Measurements on TiB2 (film, 293 K) yield a microindentation hardness of 3250 kgf/mm².
By experiment, one obtains for UAl3 (60 g load) a microindentation hardness of 265 kgf/mm².
By experiment, one obtains for TiC (cubic) a microindentation hardness of 2988 kgf/mm².
By experiment, one obtains for Al2O3 (α) a microindentation hardness of 3000 kgf/mm².
By experiment, one obtains for CoSi2 (773 K) a microindentation hardness of 322 kgf/mm².
Measurements on V (polycrystal, iodide-refined from carbothermal metal) yield a microindentation hardness of 72 kgf/mm².
By experiment, one obtains for Fe3.25Ge (P63/mmc, Mg3Cd type (DO19)) a microindentation hardness of 530 kgf/mm².
By experiment, one obtains for VC a microindentation hardness of 2950 kgf/mm².